Experimental results

Experiments find that Ca4(PO4)2O (P21, at 589 nm, monoclinic (hilgenstockite), middle principal value) has a refractive index of 1.645.
Experiment gives Ta2O5 (at 400 nm) a refractive index of 2.28.